According to lab measurements, CaMgSi2O6 (diopside, displacement along [1-10], along [110]) has a transverse speed of sound of 3.94 km/s. According to lab measurements, Fe (soft iron) has a transverse speed of sound of 3.22 km/s. In the laboratory, BaTiO3 (tetragonal, along c, 293 K) shows a transverse speed of sound of 2.79 km/s. In the laboratory, NaCl (halite, isotropic polycrystal average) shows a transverse speed of sound of 2.63 km/s.